Values from experiment

Experiments find that SiO2 (liquidus temperature) has a melting point of 1728 °C.